Values from experiment

Task: give the experimental result for Lu.
Answer: resistivity 54.1 μΩ cm

Q: What resistivity has been measured for NbB?
A: 65 μΩ cm.

Q: What resistivity has been measured for NiMnSb (F-43m, C1_b half-Heusler, approximate)?
A: 60 μΩ cm.

Task: give the experimental result for Cu (373 K).
Answer: resistivity 2 μΩ cm

Task: give the experimental result for W (293 K).
Answer: resistivity 5.48 μΩ cm

Task: give the experimental result for Pt (fcc, 293 K).
Answer: resistivity 9.83 μΩ cm

Task: give the experimental result for Pb (293 K).
Answer: resistivity 20.63 μΩ cm

Task: give the experimental result for FeAl3 (printed as conductivity, 298 K).
Answer: resistivity 141 μΩ cm

Task: give the experimental result for Tb (polycrystal, 78.2 K).
Answer: resistivity 27 μΩ cm

Task: give the experimental result for Fe0.68Ni0.32 (polycrystal, 298 K).
Answer: resistivity 83 μΩ cm

Task: give the experimental result for Cu (ideally pure element, intrinsic part, 80 K).
Answer: resistivity 0.215 μΩ cm

Q: What resistivity has been measured for Ir (Fm-3m, A1 (fcc), 273 K)?
A: 4.93 μΩ cm.

Q: What resistivity has been measured for Al (standard value for cable conductors, 293 K)?
A: 2.8264 μΩ cm.

Task: give the experimental result for Fe0.990Ni0.010 (400 K).
Answer: resistivity 18.7 μΩ cm

Q: What resistivity has been measured for Tb (polycrystal, α, 298 K)?
A: 115 μΩ cm.

Task: give the experimental result for Zn (200 K).
Answer: resistivity 3.83 μΩ cm

Task: give the experimental result for Cu0.140Ni0.860 (polycrystal, 350 K).
Answer: resistivity 27.6 μΩ cm

Task: give the experimental result for ZrN (Fm-3m, NaCl type).
Answer: resistivity 18 μΩ cm

Q: What resistivity has been measured for Pt0.8Ir0.2 (electrical conductivity)?
A: 31.2 μΩ cm.

Q: What resistivity has been measured for Re (1173 K)?
A: 72.5 μΩ cm.

Task: give the experimental result for Mo (bcc, bulk).
Answer: resistivity 5.5 μΩ cm

Task: give the experimental result for Lu (electrical conductivity, 300 K).
Answer: resistivity 58.1 μΩ cm

Task: give the experimental result for Mo2B5.
Answer: resistivity 45 μΩ cm

Task: give the experimental result for Ni (573.2 K).
Answer: resistivity 23.1 μΩ cm

Task: give the experimental result for Co49Fe49V2.
Answer: resistivity 30 μΩ cm

Task: give the experimental result for Zr (273 K).
Answer: resistivity 38.6 μΩ cm

Task: give the experimental result for Cu0.925Au0.075 (alloy, composition converted from wt%, 100 K).
Answer: resistivity 3.95 μΩ cm

Task: give the experimental result for Co (293 K).
Answer: resistivity 6.8 μΩ cm

Task: give the experimental result for TiB2 (293 K).
Answer: resistivity 10 μΩ cm

Task: give the experimental result for Cu0.99Pd0.01 (1 at.% impurity dissolved in Cu).
Answer: resistivity 2.6 μΩ cm

Q: What resistivity has been measured for Sc (290 to 300 K)?
A: 56 μΩ cm.

Q: What resistivity has been measured for W (273 K)?
A: 4.89 μΩ cm.